{"formula": "Ti0.5Al0.5N (film, as-deposited arc ion plated coating, 298 K)", "source": "measured", "nanoindentation hardness [kgf/mm²]": 2400}
{"formula": "Ti0.85Nb0.15N (film, as-deposited arc ion plated coating, 298 K)", "source": "measured", "nanoindentation hardness [kgf/mm²]": 2800}